Values from experiment

According to lab measurements, TiO2 (P42/mnm, at 434 nm, rutile, along c) has a refractive index of 3.2232.
In the laboratory, Re (at 729 nm, along c) shows a refractive index of 2.7.
According to lab measurements, CaSO4(H2O)2 (at 589 nm, gypsum) has a refractive index of 1.5226.
In the laboratory, KFe(SO4)2(H2O)4 (P21/c, at 589 nm, goldichite, least principal value) shows a refractive index of 1.582.
In the laboratory, NaAlSi3O8 (at 589 nm, albite, least principal value) shows a refractive index of 1.53.
In the laboratory, GaAs (at 870 nm) shows a refractive index of 3.6.
In the laboratory, MgAl2(SO4)4(H2O)22 (P2/m, at 589 nm, pickeringite, least principal value) shows a refractive index of 1.475.
According to lab measurements, ZnSe (at 12000 nm, 298 K) has a refractive index of 2.3928.
According to lab measurements, Al2.4Si0.6O4.8 (at 589 nm, mullite (2:1), greatest principal value) has a refractive index of 1.663.
In the laboratory, As2S3 (at 589 nm, orpiment, monoclinic, middle principal value) shows a refractive index of 2.81.
According to lab measurements, Y2O3 (film, at 800 nm, polycrystalline film) has a refractive index of 1.862.
In the laboratory, HgS (at 10600 nm, trigonal, in the basal plane) shows a refractive index of 2.5956.
According to lab measurements, CdSe (at 2000 nm, hexagonal, along c, 298 K) has a refractive index of 2.4873.
According to lab measurements, Mg (film, at 450 nm, cathodically sputtered) has a refractive index of 0.26.
In the laboratory, Ca2B14O23(H2O)8 (at 589 nm, ginorite, middle principal value) shows a refractive index of 1.524.
According to lab measurements, KAlSi3O8 (at 589 nm, feldspar, end member of Rb-K series, least principal value) has a refractive index of 1.517.